According to lab measurements, Si (for As) has a diffusion prefactor D0 of 60 cm²/s.
According to lab measurements, InAs (for Cu) has a diffusion prefactor D0 of 0.0036 cm²/s.
In the laboratory, Au (second term of two-exponential fit, for Au, 603 to 1333 K) shows a diffusion prefactor D0 of 0.83 cm²/s.
According to lab measurements, Ag0.725Cd0.275 (for Cd, 799 to 1068 K) has a diffusion prefactor D0 of 0.253 cm²/s.
According to lab measurements, Si (with Q = 4.65 eV, for Si) has a diffusion prefactor D0 of 154 cm²/s.
In the laboratory, SiO2 (amorphous, for P) shows a diffusion prefactor D0 of 5.73e-05 cm²/s.
According to lab measurements, Ta (for H, 91 to 200 K) has a diffusion prefactor D0 of 2e-06 cm²/s.
According to lab measurements, Fe (Im-3m, alpha and delta, measured at 773-1123 and 1683-1743 K, for N, 773 to 1743 K) has a diffusion prefactor D0 of 0.0078 cm²/s.
In the laboratory, H2O (P63/mmc, ice Ih, for O) shows a diffusion prefactor D0 of 15 cm²/s.
In the laboratory, Co (polycrystal, for Fe, 1377 to 1576 K) shows a diffusion prefactor D0 of 0.21 cm²/s.
According to lab measurements, Cr (polycrystal, higher-energy of two components, for Fe, 1253 to 1693 K) has a diffusion prefactor D0 of 0.47 cm²/s.
According to lab measurements, Hf (α, host contains 3% Zr, for Al, 1023 to 1173 K) has a diffusion prefactor D0 of 170 cm²/s.
In the laboratory, Zn (for Cd, 498 to 689 K) shows a diffusion prefactor D0 of 0.114 cm²/s.
In the laboratory, Zn (for Ag, along c, 544 to 686 K) shows a diffusion prefactor D0 of 0.32 cm²/s.
According to lab measurements, Nb (for Nb) has a diffusion prefactor D0 of 1.3 cm²/s.
According to lab measurements, InSb (for Cu, 503 to 763 K) has a diffusion prefactor D0 of 3e-05 cm²/s.
In the laboratory, Zr (polycrystal, β, for Sn, 1273 to 1523 K) shows a diffusion prefactor D0 of 0.005 cm²/s.
According to lab measurements, MgAl2O4 (spinel, intrinsic, for O) has a diffusion prefactor D0 of 0.89 cm²/s.
According to lab measurements, Ag0.935Cd0.065 (for Ag, 844 to 1181 K) has a diffusion prefactor D0 of 0.306 cm²/s.
In the laboratory, Pu (γ, for Pu, 492 to 593 K) shows a diffusion prefactor D0 of 0.038 cm²/s.
In the laboratory, Zr (polycrystal, β, for Mo, 1173 to 1908 K) shows a diffusion prefactor D0 of 1.99e-06 cm²/s.
According to lab measurements, Fe (Fm-3m, fcc, for N) has a diffusion prefactor D0 of 0.107 cm²/s.
According to lab measurements, Si (neutral defect component, equilibrium, for In) has a diffusion prefactor D0 of 0.785 cm²/s.
According to lab measurements, Ce0.904Y0.096O1.952 (Fm-3m, polycrystal, fluorite, for O) has a diffusion prefactor D0 of 0.00015 cm²/s.
In the laboratory, Ag (for Ag) shows a diffusion prefactor D0 of 0.905 cm²/s.
In the laboratory, Al (for Au, 696 to 882 K) shows a diffusion prefactor D0 of 0.077 cm²/s.
According to lab measurements, GaAs (F-43m, zincblende, for Li) has a diffusion prefactor D0 of 0.53 cm²/s.
In the laboratory, Fe80Co20 (polycrystal, for Co, 1233 to 1493 K) shows a diffusion prefactor D0 of 0.31 cm²/s.
According to lab measurements, Si (atomic hydrogen, from high-temperature data, for H) has a diffusion prefactor D0 of 0.0094 cm²/s.
In the laboratory, ZnO (for Zn, 970 to 1500 K) shows a diffusion prefactor D0 of 0.016 cm²/s.
In the laboratory, Fe (γ, 0.4 wt% C, for C, 1273 to 1473 K) shows a diffusion prefactor D0 of 0.07 cm²/s.
In the laboratory, Al0.3Ga0.7As (film, delta-doped, 5 s anneals, for Si, 873 to 1273 K) shows a diffusion prefactor D0 of 4e-08 cm²/s.